By experiment, one obtains for GeTe (amorphous, film, at 650 nm) an extinction coefficient of 1.5.

Measurements on C (P63/mmc, at 1550 nm, graphite, in the basal plane) yield an extinction coefficient of 2.511.

By experiment, one obtains for H2O (at 63000 nm, ice, 263 K) an extinction coefficient of 0.3.

By experiment, one obtains for Si (at 405 nm) an extinction coefficient of 0.33.

By experiment, one obtains for Pd2Si (at 619.9 nm, hexagonal, in the basal plane) an extinction coefficient of 3.072.

Measurements on InSb (at 365 nm, 300 K) yield an extinction coefficient of 2.15.

By experiment, one obtains for TiO2 (at 355 nm) an extinction coefficient of 0.173.

Measurements on SiO2 (amorphous, at 7936.5 nm, vitreous silica) yield an extinction coefficient of 0.17.

Measurements on Ag (at 600 nm, bulk metal) yield an extinction coefficient of 3.75.

Measurements on Bi (at 589.3 nm, bulk metal) yield an extinction coefficient of 2.8.

Measurements on Ag (at 41.33 nm, 298 K) yield an extinction coefficient of 0.541.

Measurements on As2Se3 (at 565 nm, along a) yield an extinction coefficient of 0.3.

Measurements on Pt (at 257 nm, electrolytic) yield an extinction coefficient of 1.65.

Measurements on CdTe (at 413.3 nm) yield an extinction coefficient of 0.861.

Measurements on TiSi2 (at 399.9 nm, C54, along a) yield an extinction coefficient of 2.302.

Measurements on InAs (at 633 nm) yield an extinction coefficient of 0.61.